Values from experiment

Pb5Bi6Se14 (incongruent) by measurement -> melting point 744 °C
Zr2Sb by measurement -> melting point 1899 °C
ZrC (Fm-3m, NaCl type) by measurement -> melting point 3570 °C
W by measurement -> melting point 3399 °C